{"formula": "CaWO4 (I41/a, at 589 nm, scheelite, along c)", "source": "measured", "refractive index": 1.9345}
{"formula": "Mg(NH4)2(SO4)2(H2O)6 (at 589 nm, greatest principal value, 298 K)", "source": "measured", "refractive index": 1.4786}
{"formula": "Mn2(OH)(AsO4) (at 589 nm, eveite, middle principal value)", "source": "measured", "refractive index": 1.715}
{"formula": "PbF2 (at 1000 nm, cubic)", "source": "measured", "refractive index": 1.7415}
{"formula": "NaAl11O17 (P63/mmc, at 589 nm, diaoyudaoite, along c)", "source": "measured", "refractive index": 1.663}
{"formula": "TiO2 (Pbca, at 589 nm, brookite)", "source": "measured", "refractive index": 2.586}
{"formula": "Si3N4 (amorphous, at 193 nm)", "source": "measured", "refractive index": 2.66}
{"formula": "K2CrO4 (at 589 nm, tarapacaite, α, orthorhombic)", "source": "measured", "refractive index": 1.722}
{"formula": "Mg3Fe4Si8O22F2 (at 589 nm, middle principal value)", "source": "measured", "refractive index": 1.634}
{"formula": "GaP (at 193 nm, 298 K)", "source": "measured", "refractive index": 1.2}
{"formula": "AlAs (at 573 nm, at the band-gap wavelength, 300 K)", "source": "measured", "refractive index": 3.18}
{"formula": "InSb (at 28000 nm)", "source": "measured", "refractive index": 3.745}
{"formula": "SiO2 (amorphous, film, at 589 nm, sol-gel dip coating)", "source": "measured", "refractive index": 1.455}
{"formula": "ZnTe (at 589 nm, cubic)", "source": "measured", "refractive index": 3.06}
{"formula": "(NH4)6Th(SO4)5(H2O)3 (greatest principal value)", "source": "measured", "refractive index": 1.532}
{"formula": "Rb2SeO4 (at 589 nm, orthorhombic, middle principal value)", "source": "measured", "refractive index": 1.5537}
{"formula": "CsCl (at 589 nm, 6-coordinate polymorph)", "source": "measured", "refractive index": 1.534}
{"formula": "H2O (P63/mmc, at 700 nm, ice Ih, 233 K)", "source": "measured", "refractive index": 1.3081}
{"formula": "CaF2 (Fm-3m, at 11000 nm, fluorite, 300 K)", "source": "measured", "refractive index": 1.268}
{"formula": "LiNbO3 (at 530 nm, in the basal plane)", "source": "measured", "refractive index": 2.32}
{"formula": "Y2O3 (at 589 nm, B-type, only one index listed)", "source": "measured", "refractive index": 1.97}
{"formula": "CaHAsO4(H2O)2 (at 589 nm, pharmacolite, synthetic, middle principal value)", "source": "measured", "refractive index": 1.5891}
{"formula": "Ta2O5 (film, at 550 nm, ion-beam-assisted deposition, unheated substrate)", "source": "measured", "refractive index": 2.13}
{"formula": "Na4SiO4 (at 589 nm)", "source": "measured", "refractive index": 1.53}